Values from experiment

## P (black phosphorus, longer of two bond lengths within layer, for P-P)
Experimental results
bond length: 2.24 Å

## Mo (bcc, for Mo-Mo, 298 K)
Experimental results
bond length: 2.7 Å

## LuFeO3 (Pnma, orthorhombic perovskite (GdFeO3 type), shortest of several distances, for Lu-O)
Experimental results
bond length: 2.185 Å

## Rb2O2 (orthorhombic, 6-coordinate Rb, for Rb-O)
Experimental results
bond length: 2.85 Å

## Bi4(SiO4)3 (for Bi-O)
Experimental results
bond length: 2.15 Å

## Np (α, orthorhombic, for Np-Np, 293 K)
Experimental results
bond length: 2.6 Å

## Sm (R-3m, δ-Sm (hR3), shorter of two near distances, for Sm-Sm)
Experimental results
bond length: 3.59 Å

## Cu2OCl2 (for Cu-O)
Experimental results
bond length: 1.94 Å

## Na3KAl4Si4O16 (nepheline, nine-fold coordinated site, for K-O)
Experimental results
bond length: 2.9 Å

## Mg0.39Fe0.52Ca0.09SiO3 (P21/c, pigeonite, shortest Si-O, Si(A)-O(2A), for Si-O)
Experimental results
bond length: 1.585 Å

## K2O2 (Cmce, for O-O)
Experimental results
bond length: 1.5 Å

## SrF2 (Fm-3m, fluorite, for Sr-F)
Experimental results
bond length: 2.505 Å

## H2O (ice I, O...O distance across hydrogen bond, for O-O)
Experimental results
bond length: 2.76 Å

## CsCdCl3 (P63/mmc, shortest Cd-Cl(2) distance, for Cd-Cl)
Experimental results
bond length: 2.588 Å

## AsO2 (As(III), trigonal pyramidal, for As-O)
Experimental results
bond length: 1.81 Å

## Al2Si2O5(OH)4 (kaolinite, average, for Si-O)
Experimental results
bond length: 1.6 Å

## Co9S8 (cF68, tetrahedral Co(2) to S(1), for Co-S)
Experimental results
bond length: 2.12 Å

## IrAs3 (Im-3, skutterudite, shorter side of pnicogen rectangle, for As-As)
Experimental results
bond length: 2.456 Å

## Sb (rhombic, for Sb-Sb)
Experimental results
bond length: 2.91 Å

## Ni2P2O7 (δ, mean over all PO4 tetrahedra, for P-O)
Experimental results
bond length: 1.53 Å

## CrI2 (equatorial, Jahn-Teller elongated octahedron, for Cr-I)
Experimental results
bond length: 2.74 Å

## Dy (to 6 neighbours in same close-packed layer, for Dy-Dy, 298 K)
Experimental results
bond length: 3.592 Å

## Mg2GeO4 (Pnma, olivine type, T-O(1) bond, shortest in tetrahedron, for Ge-O)
Experimental results
bond length: 1.726 Å

## CuTe2Cl (P21/c, CuTe2Cl type, shorter of two bonds in Te chain, for Te-Te)
Experimental results
bond length: 2.737 Å

## Br2 (solid, within the molecule, for Br-Br)
Experimental results
bond length: 2.27 Å

## RbNiCrF6 (pyrochlore-related, for Cr-F)
Experimental results
bond length: 1.93 Å

## (NH4)2Te(S2O3)2 (P21/c, monoclinic, S4-S5 bond, for S-S)
Experimental results
bond length: 2.12 Å

## Cr(NH3)3(O2)2 (Pnma, orthorhombic, shorter of two peroxide groups, Cr in 8-fold position, for O-O)
Experimental results
bond length: 1.41 Å

## NH4HSO4 (S-O(6), one of two independent tetrahedra, for S-O)
Experimental results
bond length: 1.44 Å

## CrO3 (average, terminal Cr-O, for Cr-O)
Experimental results
bond length: 1.599 Å

## Pb4Fe3O8Cl (P4/mmm, hematophanite, Pb(1) site, shortest, for Pb-O)
Experimental results
bond length: 2.41 Å

## Te (hexagonal, helical chains, for Te-Te)
Experimental results
bond length: 2.84 Å